{"formula": "Al2O3 (polycrystal, liquid metal, with U)", "source": "experimental", "work of adhesion [J/m²]": 0.429}